Laboratory data

composition	density (measured) [g/cm³]
PbTe (Fm-3m, altaite, calculated from X-ray cell)	8.31
Al2SiO5 (kyanite, natural mineral)	3.63